Reported measurements

- NOCl (solid): heat of fusion (experimental) 5.98 kJ/mol
- OsF6: heat of fusion (experimental) 6.69 kJ/mol
- CaMgSi2O6 (diopside): heat of fusion (experimental) 138 kJ/mol
- Sn: heat of fusion (experimental) 7.06 kJ/mol